Values from experiment

## Bi (for Bi-Bi)
Lab-measured results
bond length: 3.07 Å